Measured properties

Experiment gives UO2CO3(H2O)2 (joliotite, orthorhombic cell) a unit cell of a = 8.16 Å, b = 10.35 Å, c = 6.32 Å.